When CaCO3 (R-3c, at 2324.3 nm, calcite, relative to air, along c) is measured, the refractive index is 1.5.